Reported measurements

Experiment gives Au (fit to specific heat at temperatures near the Debye temperature, calorimetric) a Debye temperature of 185 K. Experiments find that FeS2 (from room-temperature elastic constants, elastic, 298 K) has a Debye temperature of 682 K. Experiment gives GeS2 (amorphous, low-temperature limit) a Debye temperature of 170 K. Experiment gives Sc0.5Ti0.5B2 (calorimetric) a Debye temperature of 1060 K. Experiment gives LiCl (from low-temperature T^3 dependence, calorimetric) a Debye temperature of 422 K. Experiment gives Al a Debye temperature of 375 K. Experiment gives Y2.9Ce0.1Fe5O12 (Ia-3d, powder, garnet, Fe at octahedral 16a site, from recoil-free fraction) a Debye temperature of 353 K. Experiments find that Au (from data near half the Debye temperature, calorimetric) has a Debye temperature of 180 K.